Reported measurements

formula & method & standard entropy [J/(mol K)] \\
\hline
CaPb (298 K) & experiment & 81 \\
Al4C3 (hexagonal, 298 K) & experiment & 89 \\
CaTiSiO5 (titanite, 298.15 K) & experiment & 129 \\
OsO4 (yellow, 298 K) & experiment & 144 \\
MgO (cubic) & experiment & 27 \\
CaSO4(H2O)0.5 (hemihydrate, 298 K) & experiment & 130 \\
PbWO4 (298 K) & experiment & 168 \\
TlCl (cubic, 298 K) & experiment & 112 \\
Sb4O6 (solid II, 298 K) & experiment & 221 \\
CaC2 (298 K) & experiment & 70 \\
BeAl2O4 (chrysoberyl, 298.15 K) & experiment & 66 \\
MgAl2O4 (spinel, 298 K) & experiment & 80 \\
Au2O3 (Fdd2, 298 K) & experiment & 130 \\
Cu2O (Pn-3m, cuprite, 298 K) & experiment & 93 \\
Na2SO4(H2O)10 (assumes zero entropy at 0 K; residual entropy not included, 298.15 K) & experiment & 586 \\
ZnSO4(H2O)7 (rhombic, 298 K) & experiment & 389 \\
BaSO4 (barite, 298 K) & experiment & 132 \\
Sr(NO3)2 (298 K) & experiment & 195 \\
Be(OH)2 (298 K) & experiment & 52 \\
BaI2 (298 K) & experiment & 167 \\
Ho (298 K) & experiment & 75 \\
Re2Te5 (298 K) & experiment & 253 \\
PrO2 (298 K) & experiment & 80 \\
LiCl(H2O) (298 K) & experiment & 104 \\